As measured, NaCu2(SO4)2OH(H2O) (C2/m, natrochalcite) is found to have a density of 3.54 g/cm³.

As measured, Pu (Fm-3m, δ, fcc, phase stable 315 to 457 C) is found to have a density of 15.92 g/cm³.

As measured, ZnO (zincite) is found to have a density of 5.6 g/cm³.

As measured, NaVO3(H2O)2 (P21/c, munirite, measured specific gravity) is found to have a density of 2.43 g/cm³.

Si3N4 (amorphous, film, LPCVD silicon nitride, approximate value) was studied experimentally, and its density equals 3.1 g/cm³.

As measured, Cu2Se (berzelianite, cubic, 443 K) is found to have a density of 6.835 g/cm³.

As measured, SbI3 (red) is found to have a density of 4.85 g/cm³.

Ba0.995Ce0.005Ti0.99875O3 (P4mm, ceramic, tetragonal perovskite, X-ray density, spark plasma sintered, 298 K) was studied experimentally, and its density equals 6.014 g/cm³.

As measured, BaCO3 (Pnma, witherite) is found to have a density of 4.2865 g/cm³.

KAlSi2O6 (I41/a, low leucite (tetragonal), calculated from X-ray cell) was studied experimentally, and its density equals 2.461 g/cm³.

Bi2Se3 (589 K) was studied experimentally, and its density equals 7.404 g/cm³.

KCl (Fm-3m, B1) was studied experimentally, and its density equals 1.984 g/cm³.